Reported measurements

Experiment gives C (graphite, pyrolytic graphite) a work function of 4.7 eV.
Experiments find that Mg ((0001) face, hcp) has a work function of 3.86 eV.
Experiment gives Al (Fm-3m, (110) face, fcc) a work function of 4.06 eV.
Experiments find that Ti (hcp) has a work function of 4.33 eV.
Experiments find that W (Im-3m, (211) face, bcc) has a work function of 4.88 eV.
Experiments find that Ag (approximate) has a work function of 4.3 eV.
Experiment gives WSi2 (300 K) a work function of 4.7 eV.
Experiment gives Ta (approximate, surface state affects value) a work function of 4.13 eV.
Experiments find that B (approximate value) has a work function of 4.4 eV.
Experiments find that C (film, graphene, 2 layers, CVD-grown, stacked by wet transfer) has a work function of 4.96 eV.
Experiment gives W (clean surface) a work function of 4.53 eV.
Experiment gives Al (W0 in W = W0 + alpha T, extrapolated to 0 K) a work function of 4.2 eV.
Experiment gives Mo (bcc) a work function of 4.24 eV.
Experiment gives Pd (after 1000 h outgassing at 900 K) a work function of 4.97 eV.
Experiment gives Mo (approximate) a work function of 4.24 eV.
Experiments find that Ca12Al14O33 (C12A7:e- electride, electride form (electrons replacing cage oxygen), approximate value) has a work function of 2.4 eV.
Experiments find that Pt ((320) face, relative to total-emission value 5.32 eV) has a work function of 5.22 eV.
Experiment gives Mg (P63/mmc, hcp (A3)) a work function of 3.46 eV.
Experiment gives SnTe (cubic, 298 K) a work function of 5.4 eV.
Experiments find that Te (amorphous, film) has a work function of 5.03 eV.
Experiment gives Pb (polycrystal) a work function of 4.16 eV.
Experiments find that Fe (Im-3m, bcc) has a work function of 4.7 eV.
Experiment gives Zr (thermal work function) a work function of 4.12 eV.
Experiment gives Yb (film, thick film on tungsten) a work function of 2.6 eV.
Experiment gives Ni ((110) face, from Richardson plot, 1250 to 1570 K) a work function of 4.64 eV.
Experiments find that Rh has a work function of 5 eV.
Experiments find that Tl has a work function of 4.05 eV.
Experiment gives LaB6 (thermionic emitter) a work function of 2.4 eV.
Experiment gives Eu (Im-3m, bcc) a work function of 2.5 eV.
Experiment gives Zr (α) a work function of 4.05 eV.
Experiment gives Ta ((111) face, linear temperature fit extrapolated to 0 K) a work function of 4 eV.
Experiments find that Zn (average over several experimental determinations) has a work function of 4.24 eV.